Values from experiment

compound, source, density [g/cm³]
"PbIn0.135Mg0.1367Nb0.4083Ti0.32O3 (rhombohedral, 298 K)", experimental, 8.1
BF3NH3 (298 K), experimental, 1.9
GdVO4, experimental, 5.5
"Gd3Ga5O12 (Cr, Ce-doped scintillator)", experimental, 7
Na2SO4 (orthorhombic), experimental, 2.7
"ThO2 (Fm-3m, fluorite, theoretical density)", experimental, 10
"Po (β, simple rhombohedral)", experimental, 9.4
Ti5Si3, experimental, 4.2
"Pb2TiOF(SeO3)2Cl (monoclinic, calculated from X-ray cell)", experimental, 5.9
"Ag2MnSnS4 (orthorhombic, from X-ray cell)", experimental, 4.5
Li4SiO4 (P21/m), experimental, 2.4
"NiSe1.10 (NiAs type, 293 K)", experimental, 7.2
"Mn (I-43m, α, 298 K)", experimental, 7.4
"Pu (β, body-centered monoclinic, phase stable about 115-200 C)", experimental, 18
"FeS2 (Pnnm, marcasite, natural mineral, specific gravity)", experimental, 4.9
Nd2Te3 (orthorhombic), experimental, 6.9